{"formula": "Li2Ca (incongruent)", "source": "experimental", "melting point [°C]": 225}
{"formula": "CrP", "source": "experimental", "melting point [°C]": 1360}
{"formula": "CoBe", "source": "experimental", "melting point [°C]": 1500}
{"formula": "P2O5", "source": "experimental", "melting point [°C]": 566}
{"formula": "AgInSe2", "source": "experimental", "melting point [°C]": 775}
{"formula": "Ta2C", "source": "experimental", "melting point [°C]": 3400}
{"formula": "In2O3 (cubic)", "source": "experimental", "melting point [°C]": 1910}
{"formula": "PbS", "source": "experimental", "melting point [°C]": 1110}